| Crystal | Band gap (eV) |
|---|---|
| GaAs0.5Sb0.5 | 0.81 |
| SrFe4Sb12 | 0 |